Values from experiment

Q: What optical gap has been measured for As50Se50 (amorphous, photon energy where absorption coefficient is about 8 cm-1, optical transmission, 298 K)?
A: 1.55 eV.

Task: give the experimental result for Si (amorphous, film, CVD at 650 C in H2, Tauc plot).
Answer: optical gap 1.45 eV

Q: What optical gap has been measured for HfO2 (film, indirect, polycrystalline, mainly monoclinic with tetragonal and orthorhombic, ellipsometry, 300 K)?
A: 5.26 eV.

Task: give the experimental result for ZnTe (298 K).
Answer: optical gap 2.26 eV

Task: give the experimental result for Bi4Ti3O12 (pristine nanosheet photocatalyst).
Answer: optical gap 2.91 eV

Q: What optical gap has been measured for Si (amorphous, film, top-cell absorber layer of triple-junction solar cell, likely hydrogenated)?
A: 1.8 eV.

Q: What optical gap has been measured for SnS (film, cubic, Cu-doped, chemical bath deposited)?
A: 1.51 eV.

Q: What optical gap has been measured for NiO (strong absorption edge)?
A: 3.8 eV.

Q: What optical gap has been measured for TaON (powder, from absorption edge at 510 nm, macroporous inverse opal powder, independent of pore size, diffuse reflectance)?
A: 2.43 eV.

Q: What optical gap has been measured for ZnIn2S4 (powder, direct Tauc plot, solvothermal in ethylene glycol at 120 C, diffuse reflectance)?
A: 2.58 eV.

Task: give the experimental result for Mg0.116Sn0.884O2 (P42/mnm, film, rutile, 200 nm sputtered film, annealed 500 °C in air, Tauc plot).
Answer: optical gap 4.14 eV

Q: What optical gap has been measured for CdO (polycrystal, indirect, degenerate n-type, annealed at 1000 C, Burstein-shifted, photocurrent spectroscopy)?
A: 1.1 eV.

Q: What optical gap has been measured for V2O5 (fundamental absorption edge, E parallel to b, polarized optical absorption, along b)?
A: 2.22 eV.

Task: give the experimental result for CdO (film, direct, sprayed film, 50 mL solution volume, Tauc plot).
Answer: optical gap 2.0 eV

Q: What optical gap has been measured for ZnO (P63mc, film, wurtzite, Al-doped, sputtered from 3 wt% Al2O3 target at 530 C, optical transmittance)?
A: 3.55 eV.

Q: What optical gap has been measured for Se (amorphous, film, PECVD, as-deposited, contains hydrogen, Tauc plot)?
A: 1.94 eV.